Pt (at 441 nm) | experimental | reflectance 58 %
Pd9Te4 (P21/c, at 540 nm, telluropalladinite) | experimental | reflectance 50 %
Fe2O3 (maghemite (γ)) | experimental | reflectance 26 %
GaAs (at 250 nm, typical value, 298 K) | experimental | reflectance 60 %